In the laboratory, KF (Fm-3m, rock salt, adiabatic modulus, 298 K) shows a pressure derivative of the bulk modulus of 5.02. In the laboratory, AgCl0.195Br0.805 (Fm-3m, rock salt, adiabatic modulus, 298 K) shows a pressure derivative of the bulk modulus of 6.76. In the laboratory, Al2O3 (R-3c, corundum) shows a pressure derivative of the bulk modulus of 3.98. According to lab measurements, NaBr has a pressure derivative of the bulk modulus of 5.2.